[experimental] SiO2 (quartz): piezoelectric coefficient e11 = 0.17 C/m²
[experimental] SiO2 (quartz, x-cut, thickness mode): piezoelectric coefficient e11 = 0.17 C/m²